Task: give the experimental result for Re.
Answer: heat of fusion 33 kJ/mol

Task: give the experimental result for H2O (ice I).
Answer: heat of fusion 6 kJ/mol

Q: What heat of fusion has been measured for Na2Si2O5?
A: 36 kJ/mol.

Task: give the experimental result for TiO2 (P42/mnm, rutile).
Answer: heat of fusion 68 kJ/mol